Reported measurements

[lab-measured] Gd2Fe14B (4e site, for Fe, 298 K): quadrupole splitting = 0.24 mm/s
[lab-measured] Gd5Ge2Si1.54Sn0.46 (Pnma, powder, orthorhombic Gd5Si4 type, 4(c) site, 13% area; magnetic splitting not resolved, for Gd, 4.2 K): quadrupole splitting = 3.47 mm/s
[lab-measured] Be3Al2Si6O18 (beryl (emerald), Fe2+ impurity at octahedral Al site, natural emerald, non-irradiated, for Fe, 298 K): quadrupole splitting = 2.71 mm/s
[lab-measured] SnWO4 (powder, β, metastable, quenched from 800 °C, for Sn, 298 K): quadrupole splitting = 1.3 mm/s
[lab-measured] KFe4S3(NO)7 (Fe(I) site, one of four Fe, for Fe): quadrupole splitting = 0.836 mm/s
[lab-measured] Li2Sn5 (8i site, for Sn, 298 K): quadrupole splitting = 0.49 mm/s
[lab-measured] Cs2(AuCl2)(AuBr4) (powder, Au(I) site, for Au, 16 K): quadrupole splitting = 4.89 mm/s
[lab-measured] KSnBr3(H2O) (for Sn, 80 K): quadrupole splitting = 0.93 mm/s
[lab-measured] Ca3Fe2(SiO4)3 (andradite, octahedral site, for Fe, 298 K): quadrupole splitting = 0.55 mm/s
[lab-measured] Fe4(OH)8Cl (green rust GR1, Fe(II) doublet D1, for Fe, 78 K): quadrupole splitting = 2.88 mm/s
[lab-measured] Li0.5Mg0.2Cr1.25Fe1.117O4 (ceramic, spinel, tetrahedral A site, magnetic sextet, for Fe, 77 K): quadrupole splitting = 0.01 mm/s
[lab-measured] FeNb0.5W0.5O4 (Fe3+ doublet, for Fe, 300 K): quadrupole splitting = 0.46 mm/s
[lab-measured] SnSe2 (for Sn, 80 K): quadrupole splitting = 0.4 mm/s
[lab-measured] Sr2Fe0.9Sc0.1ReO6 (Immm, powder, minor doublet, 13% of spectrum, for Fe, 298 K): quadrupole splitting = 0.75 mm/s
[lab-measured] Fe(OH)2 (dispersed on carbon electrode at -1.1 V, in 4 M KOH, for Fe): quadrupole splitting = 2.89 mm/s
[lab-measured] FeS2 (Pa-3, powder, pyrite, natural pyrite in sediment, for Fe, 293 K): quadrupole splitting = 0.55 mm/s